According to lab measurements, SiO2 (quartz, z-cut, hypersound at 1 GHz, along c, 140 K) has a longitudinal speed of sound of 6.3 km/s. According to lab measurements, B4C (ceramic, hot-pressed, 97% purity, about 99% dense, unstressed, 298 K) has a longitudinal speed of sound of 14.15 km/s.